TmMo6Se8 has a bandgap of 0 eV. It is a metal. MoTe2 possesses a bandgap of about 1.0 eV. Consider AgLu(MoO4)2, which has a bandgap of 3.08 eV. For SmMo6S8, the bandgap is zero. AgMo6Se8 has no bandgap: it is a metal. MgMo6S8 is a metal (E_g = 0 eV).